Reported measurements

formula & method & activation energy of diffusion [kcal/mol] \\
\hline
Fe (Fm-3m, γ, for Ni, 1203 to 1323 K) & experiment & 67 \\
Ag (self-diffusion, for Ag, 998 to 1223 K) & experiment & 45.95 \\
Al (polycrystal, for Pd, 673 to 903 K) & experiment & 20.2 \\
Y (for Y, along c, 1173 to 1573 K) & experiment & 60.3 \\
Zr (polycrystal, β, for V, 1473 to 1673 K) & experiment & 57.2 \\
Co0.494Ni0.506 (polycrystal, contains 0.1-0.2% Mg, for Co, 1373 to 1623 K) & experiment & 59.8 \\
Pr (Im-3m, bcc, for Pr, 1098 to 1198 K) & experiment & 29.4 \\
Ni (chemical diffusion, for H, 673 to 1273 K) & experiment & 9.434 \\